Experiment gives Nb (low-temperature limit, calorimetric) a Debye temperature of 276 K.

Experiment gives Ti2SC (211 MAX phase, calorimetric) a Debye temperature of 611 K.

Experiment gives Fe0.67Sc0.33 (amorphous, film, Fe-projected, from Lamb-Mössbauer f-factor at room temperature, 298 K) a Debye temperature of 310 K.

Experiments find that C (graphite, limit as T approaches 0 K) has a Debye temperature of 420 K.

Experiments find that Cr (from heat capacity near T = half theta, calorimetric) has a Debye temperature of 430 K.

Experiment gives BiCuSeO (P4/nmm, elastic, 298 K) a Debye temperature of 243 K.

Experiment gives Co (P63/mmc, hcp) a Debye temperature of 445 K.

Experiments find that Fe (from 1.5 to 20 K, calorimetric) has a Debye temperature of 465 K.

Experiments find that Ta has a Debye temperature of 253 K.

Experiment gives Zn (calculated from elastic data, elastic) a Debye temperature of 305 K.

Experiment gives In (face-centred tetragonal, 0 K) a Debye temperature of 109 K.

Experiment gives AgCl (from specific heat at T near half the Debye temperature, calorimetric) a Debye temperature of 180 K.

Experiments find that La0.5Sr0.5MnO3 (calorimetric) has a Debye temperature of 474 K.

Experiment gives Si (Fd-3m, diamond type) a Debye temperature of 625 K.

Experiments find that ZrC (Fm-3m, NaCl type, elastic) has a Debye temperature of 690 K.

Experiments find that Ga (rhombic, effective value at T near half the Debye temperature, calorimetric) has a Debye temperature of 240 K.

Experiments find that MnS (Fm-3m, NaCl type, diffraction, 298 K) has a Debye temperature of 299 K.

Experiments find that Np (calorimetric) has a Debye temperature of 259 K.

Experiments find that In (low-temperature limit where available, calorimetric) has a Debye temperature of 111 K.

Experiment gives Au (fitted where Cv is about half the Dulong-Petit value, calorimetric) a Debye temperature of 170 K.

Experiment gives Tl (low-temperature value) a Debye temperature of 78 K.

Experiments find that Si (extrapolated to 0 K, calorimetric) has a Debye temperature of 645 K.

Experiment gives Sb (polycrystal, from Moessbauer absorption area, 4.5-150 K) a Debye temperature of 163 K.

Experiments find that La6Ni6P17 (polycrystal, bcc, calorimetric) has a Debye temperature of 380 K.

Experiment gives MgO (periclase) a Debye temperature of 942 K.

Experiments find that Na (Im-3m, bcc, from low-temperature specific heat, calorimetric) has a Debye temperature of 157 K.

Experiments find that KI (Fm-3m, rock salt, from Hill average velocities, elastic, 298 K) has a Debye temperature of 130 K.

Experiment gives Ti a Debye temperature of 415 K.

Experiment gives Ar (solid, fitted where Cv is about half the Dulong-Petit value, calorimetric) a Debye temperature of 85 K.

Experiment gives K (fitted to heat capacity near half the Dulong-Petit value, calorimetric) a Debye temperature of 100 K.

Experiment gives Ti0.8Nb0.2 (calorimetric) a Debye temperature of 228 K.

Experiments find that V (low-temperature limit, calorimetric) has a Debye temperature of 380 K.